PbS (galena, 298 K) | lab-measured | elastic constant C12 40.1 GPa
InAs (cubic, 298 K) | lab-measured | elastic constant C12 45.3 GPa
LiIO3 (α, hexagonal, 293 K) | lab-measured | elastic constant C12 39 GPa
CuZn (Pm-3m, B2) | lab-measured | elastic constant C12 102 GPa
Eu3Fe5O12 (Ia-3d, garnet) | lab-measured | elastic constant C12 107 GPa
Au | lab-measured | elastic constant C12 166 GPa
NaCl (Fm-3m, halite, 1050 K) | lab-measured | elastic constant C12 10.87 GPa
SiO2 (α-quartz, constant electric field, 298 K) | lab-measured | elastic constant C12 6.98 GPa
PbMg0.2367Nb0.4733Ti0.29O3 (constant field, poled crystal) | lab-measured | elastic constant C12 111 GPa
CsCl (Pm-3m, CsCl type, 298 K) | lab-measured | elastic constant C12 8.82 GPa
Tl (hexagonal, 298 K) | lab-measured | elastic constant C12 36.6 GPa
Ta (cubic, adiabatic, 298 K) | lab-measured | elastic constant C12 157 GPa